- S (β monoclinic): melting point (measured) 392.5 K
- ClNO2 (solid): melting point (measured) 128.15 K
- ZrAl2 (hexagonal, melting or decomposition, not distinguished): melting point (measured) 1911 K
- LaAl2: melting point (measured) 1697 K
- Ag (Fm-3m, fcc): melting point (measured) 1235.1 K
- Na3AlF6 (cubic): melting point (measured) 1284 K
- Pd0.948Ru0.042Rh0.010: melting point (measured) 1844 K
- S (I, monoclinic): melting point (measured) 392 K
- Na2SO4 (phase I (hexagonal)): melting point (measured) 1157 K
- Zn (0.08% Pb): melting point (measured) 692 K
- Cl2 (solid): melting point (measured) 172.65 K
- V (cubic): melting point (measured) 2193 K